Laboratory data

| formula | superconducting temperature [K], measured |
|---|---|
| PtTa3 (A15) | 0.4 |
| Y3Ba8Cu11O24 (Pmm2, maximum Tc) | 91 |
| Na2Cr3As3 | 8.6 |
| TlCa2Ba2Cu3O8 | 110 |
| La1.92Sr0.08CuO4 (underdoped) | 24.5 |
| YBa2Cu3O6.93 | 94 |
| (Mo0.8Re0.2)80P10B10 (amorphous) | 8.71 |
| Al3Th (P63/mmc, D0_19) | 0.75 |
| YBa2Cu3O7 (orthorhombic) | 93 |
| Ag0.7Mo4Se5 (upper end of transition, lower end 5.60 K) | 5.96 |
| Bi2Sr2Ca2Cu3O10 (Bi-2223, optimum value) | 110 |
| Ba8Si23Ge23 (Pm-3n, type I clathrate) | 2 |
| Tl2Ba2CaCu2O8 (polycrystal, 2212, oxygen deficient) | 101 |
| SmBa2Cu3O7 (zero resistance) | 88.3 |
| Nb3Ga (sample of critical-field measurement) | 20.2 |
| YRu2 | 2.4 |
| Ta85Pt15 (Pm-3n, A15) | 0.4 |
| Eu1.88Ce0.12CuO4 (onset, approximate) | 11 |
| (Bi0.85Pb0.15)2Sr2Ca2Cu3O10 (Bi-2223, optimum doping, oxygen content slightly off stoichiometric) | 110 |
| CTa (Fm-3m, B1) | 10.3 |
| YBa2Cu4O8 (Y124, approximate) | 85 |
| Al5Nb14Ti45V5Zr31 (bcc) | 4.96 |
| ErBa2Cu3O7 (onset; nominal O7) | 93 |
| TiV0.89 (disordered solid solution) | 6.86 |
| Ti (natural isotopic composition) | 0.387 |
| Ti (α) | 0.4 |
| Mo3Ge (Pm-3n, A15) | 1.8 |
| YBa2Cu3O7 (approximate, oxygen content 7-delta) | 90 |
| NbTc3 (Mn type) | 10.5 |
| CeCo1.67Ni0.33 (Fd-3m, C15) | 0.46 |
| Nd1.85Ce0.15CuO4 (approximate value, slightly oxygen-deficient (O4-delta)) | 20 |
| Tl2Ba2CaCu2O8 (polycrystal, 2212, zero resistance) | 98 |